Laboratory data

composition, source, unit cell
"Sr4Fe6O13 (polycrystal, orthorhombic, air-sintered, oxygen content nominal, 298 K)", experimental, "a = 11.126 Å, b = 18.978 Å, c = 5.586 Å"
AgAuTe4 (sylvanite), experimental, "a = 8.94 Å, b = 4.48 Å"
Cu2HgGeS4 (low-temperature tetragonal), experimental, c = 10.542 Å
Tb4S3(Si2O7), experimental, "a = 11.738 Å, c = 13.696 Å"